When KCl (approximate) is measured, the Schottky defect formation energy is 230 kJ/mol.